composition & method & melting point [K] \\
\hline
Cs & experiment & 299 \\
Y2O3 & experiment & 2689 \\